Reported measurements

Q: What linear thermal expansion coefficient has been measured for B4C (rhombohedral, 298 to 2273 K)?
A: 6.53 10⁻⁶/K.

Q: What linear thermal expansion coefficient has been measured for Sm2O3 (300 to 1073 K)?
A: 10.8 10⁻⁶/K.

Q: What linear thermal expansion coefficient has been measured for (ZrO2)0.97(Y2O3)0.03?
A: 10.8 10⁻⁶/K.

Q: What linear thermal expansion coefficient has been measured for BeO (hexagonal)?
A: 7.999 10⁻⁶/K.

Q: What linear thermal expansion coefficient has been measured for SiO2 (amorphous, vitreous silica, 298 to 773 K)?
A: 0.52 10⁻⁶/K.

Task: give the experimental result for UO2 (300 K).
Answer: linear thermal expansion coefficient 9.8 10⁻⁶/K

Q: What linear thermal expansion coefficient has been measured for LiNbO3 (R3c, congruent composition, Li/Nb = 0.944, along a, 300 K)?
A: 14.1 10⁻⁶/K.

Task: give the experimental result for TiB2.
Answer: linear thermal expansion coefficient 4.6 10⁻⁶/K

Task: give the experimental result for Ca0.9Sr0.1F2 (Fm-3m, powder, fluorite, 573 K).
Answer: linear thermal expansion coefficient 19.61 10⁻⁶/K

Q: What linear thermal expansion coefficient has been measured for Mg (P63/mmc, hcp, in the basal plane, 293 to 373 K)?
A: 26.1 10⁻⁶/K.

Task: give the experimental result for Na (273 to 373 K).
Answer: linear thermal expansion coefficient 68.9 10⁻⁶/K

Q: What linear thermal expansion coefficient has been measured for Pt (annealed, commercial purity, 293 K)?
A: 9.1 10⁻⁶/K.

Q: What linear thermal expansion coefficient has been measured for W (873 to 1673 K)?
A: 6 10⁻⁶/K.

Q: What linear thermal expansion coefficient has been measured for ZnTe?
A: 8.3 10⁻⁶/K.

Task: give the experimental result for EuS (Fm-3m, cubic).
Answer: linear thermal expansion coefficient 12.6 10⁻⁶/K

Q: What linear thermal expansion coefficient has been measured for InN (in the basal plane, 560 K)?
A: 5.7 10⁻⁶/K.

Task: give the experimental result for BN (P63mc, w-BN (wurtzite), along a, 573 K).
Answer: linear thermal expansion coefficient 2 10⁻⁶/K

Q: What linear thermal expansion coefficient has been measured for Sn (solder)?
A: 23 10⁻⁶/K.

Task: give the experimental result for Ge (diamond cubic, 293 to 313 K).
Answer: linear thermal expansion coefficient 5.75 10⁻⁶/K

Task: give the experimental result for Au (approximate, 293 K).
Answer: linear thermal expansion coefficient 14 10⁻⁶/K

Q: What linear thermal expansion coefficient has been measured for NiO (373 to 1073 K)?
A: 12.6 10⁻⁶/K.

Task: give the experimental result for Zn (polycrystal, recommended, averaged from single-crystal data, 293 K).
Answer: linear thermal expansion coefficient 30.2 10⁻⁶/K

Q: What linear thermal expansion coefficient has been measured for Be (in the basal plane, 900 K)?
A: 21.5 10⁻⁶/K.

Task: give the experimental result for WSi2 (I4/mmm, tetragonal, MoSi2 type, 298 to 773 K).
Answer: linear thermal expansion coefficient 7.79 10⁻⁶/K